formula	Curie-Weiss temperature (measured) [K]
NiMnF5(H2O)7 (fit 2.2-300 K, uncertainty 2 K)	0
Fe1.67Ge (P63/mmc, Ni2In type (B8_2))	540
CoGeO3 (C2/c, monoclinic)	-14
MgAl0.1Mn1.9O4 (tetragonal spinel)	-454